Measured properties

formula & method & formation enthalpy [kJ/mol] \\
\hline
MnWO4 (monoclinic, 298 K) & experiment & -1305.8 \\